Experiment gives Rb4Pb4(NH3)2 a unit cell of a = 13.17 Å, b = 9.49 Å, c = 13.41 Å. Experiments find that OsAl (Pm-3m, CsCl type) has a unit cell of a = 3.005 Å. Experiments find that Nb6Sn5 (β-Ti6Sn5 type, orthorhombic) has a unit cell of a = 5.65 Å. Experiment gives Fe(UO2)2(PO4)2(H2O)8 (bassetite) a unit cell of a = 7.01 Å, b = 17.07 Å, c = 6.98 Å. Experiments find that TlS (I4/mcm, TlSe type, normal conditions) has a unit cell of a = 7.77 Å, c = 6.79 Å. Experiment gives Nb3Ge (Pm-3n, A15, unirradiated, as-deposited, partially disordered) a unit cell of a = 5.142 Å. Experiment gives TlHgAsS3 (christite, synthetic) a unit cell of a = 6.113 Å, b = 16.188 Å, c = 6.111 Å. Experiment gives Na2ThF6 (β2, hexagonal) a unit cell of a = 5.977 Å, c = 3.827 Å. Experiment gives WN (P-6m2, hexagonal, WC type (Bh), possibly oxygen-containing) a unit cell of a = 2.893 Å, c = 2.826 Å. Experiments find that PuNi4 (PuNi4 type, monoclinic) has a unit cell of a = 4.87 Å, b = 8.46 Å, c = 10.27 Å. Experiment gives NbN (Fm-3m, δ, cubic) a unit cell of a = 4.393 Å. Experiments find that Ni3Sn4 (Ni3Sn4 type, monoclinic) has a unit cell of c = 5.219 Å.